Reported measurements

formula & method & Young's modulus [GPa] \\
\hline
C (diamond, diamond indenter) & experiment & 1050 \\
B & experiment & 382 \\